Measured properties

Experiment gives InAs (F-43m, zincblende, 300 K) a density of 5.69 g/cm³.
Experiment gives U2Ni2Si7 (Cmmm, powder, X-ray density) a density of 8.01 g/cm³.
Experiments find that Si3N4 (α, theoretical full density) has a density of 3.18 g/cm³.
Experiment gives Se (P21/c, monoclinic) a density of 4.4 g/cm³.